Laboratory data

In the laboratory, Si (indirect, optical absorption, 415 K) shows a band gap of 1.08 eV.